Measured properties

Experiment gives S (α, rhombic) a density of 2.07 g/cm³. Experiments find that Zn(OH)2 (orthorhombic, 298 K) has a density of 3.05 g/cm³. Experiments find that Ca3Cr2(SiO4)3 (Ia-3d, uvarovite) has a density of 3.77 g/cm³. Experiments find that Ga2S has a density of 4.18 g/cm³. Experiment gives AsS (P21/c, realgar) a density of 3.56 g/cm³. Experiment gives CdGeAs2 (amorphous, melt-quenched glass) a density of 5.35 g/cm³. Experiment gives Co0.2Cd0.8Fe2O4 (Fd-3m, ceramic, cubic spinel, 298 K) a density of 5.777 g/cm³. Experiments find that Tm (P63/mmc, hcp) has a density of 9.322 g/cm³. Experiments find that Lu2O3 (bcc) has a density of 9.42 g/cm³. Experiment gives C (graphite, specific gravity of mineral) a density of 2.3 g/cm³. Experiments find that HgTe (F-43m, cubic) has a density of 8.09 g/cm³. Experiment gives FeS2 (Pnnm, marcasite, natural) a density of 4.873 g/cm³. Experiment gives MnAl6 (Cmcm, contains slight Zn, Zn0.03Mn0.96Al6) a density of 3.27 g/cm³. Experiments find that Re (298 K) has a density of 21.01 g/cm³. Experiment gives CaTiO3 (perovskite, orthorhombic) a density of 4.05 g/cm³. Experiment gives VOF3 (292 K) a density of 2.46 g/cm³. Experiment gives Ca4Si6O15(OH)2(H2O)5 (Fdd2, anomalous 11 Å tobermorite, kenotobermorite-4O (MDO1)) a density of 2.46 g/cm³. Experiments find that Ba(ClO3)2(H2O) has a density of 3.179 g/cm³. Experiments find that Pr3Cl(SiS4)2 (monoclinic, calculated from X-ray cell) has a density of 3.972 g/cm³. Experiment gives NH4VO3 (orthorhombic) a density of 2.326 g/cm³. Experiment gives KAl3(SO4)2(OH)6 (alunite) a density of 2.69 g/cm³. Experiments find that ZnS (F-43m, sphalerite) has a density of 4.02 g/cm³. Experiments find that BaCl2(H2O)2 (297 K) has a density of 3.1 g/cm³. Experiment gives IrSi (Pnma, orthorhombic) a density of 13.1 g/cm³.